formula	density (measured) [g/cm³]
(UO2SO4)2(H2SO4)(H2O)5 (Pnnm, calculated from measured cell)	3.16
NaBa3Si2B7O16(OH)4 (C2/c, garrelsite)	3.68